CsI (298 K) was studied experimentally, and its formation enthalpy equals -345.82 kJ/mol. AuF3 (298 K) was studied experimentally, and its formation enthalpy equals -363.6 kJ/mol.